## LuO(OH) (monoclinic)
Experimental results
unit cell: a = 5.84 Å, b = 3.55 Å, c = 4.23 Å

## InLiSe2 (β-NaFeO2 type)
Experimental results
unit cell: a = 7.18 Å, b = 8.4 Å, c = 6.78 Å

## Hg2SnSe4 (I-4, thiogallate (defect chalcopyrite))
Experimental results
unit cell: a = 5.78 Å

## Na0.6VS2
Experimental results
unit cell: a = 3.31 Å

## Fe7Se8 (low-temperature triclinic, aP120)
Experimental results
unit cell: a = 12.53 Å, b = 7.24 Å, c = 23.54 Å

## WC0.986 (α, hexagonal)
Experimental results
unit cell: a = 2.9 Å, c = 2.83 Å

## Ag2.3CsMo9Se11
Experimental results
unit cell: c = 11.95 Å

## AmAsO4 (ThSiO4 type, monoclinic)
Experimental results
unit cell: a = 6.89 Å, b = 7.06 Å, c = 6.62 Å

## Rb3V2Br9 (P63/mmc)
Experimental results
unit cell: a = 7.38 Å, c = 18.55 Å

## Sb2S3 (stibnite, 298 K)
Experimental results
unit cell: a = 11.23 Å, b = 11.31 Å, c = 3.84 Å

## FeO(OH) (goethite (α), Pnma setting)
Experimental results
unit cell: a = 9.95 Å, b = 3.01 Å, c = 4.62 Å

## YInAu2 (Im-3m, powder, W type, disordered cubic subcell, annealed at 500 C)
Experimental results
unit cell: a = 3.44 Å

## Na2Ga2Sb3 (orthorhombic)
Experimental results
unit cell: b = 4.28 Å, c = 7.24 Å

## OsSe2 (Pa-3, pyrite type)
Experimental results
unit cell: a = 5.95 Å

## SnS2 (P-3m1, CdI2 type)
Experimental results
unit cell: a = 3.62 Å, c = 5.85 Å

## CaFe12O19 (P63/mmc, magnetoplumbite, stabilized with some La2O3, along a, 298 K)
Experimental results
unit cell: a = 5.88 Å